Laboratory data

formula & method & refractive index \\
\hline
NaCaAlSi2O7 (at 589 nm, melilite, in the basal plane) & experiment & 1.58 \\
ErBO3 (at 589 nm, middle principal value) & experiment & 1.816 \\